| composition | heat of fusion [kJ/mol], lab-measured |
|---|---|
| Mg | 8.9 |
| Ag | 11 |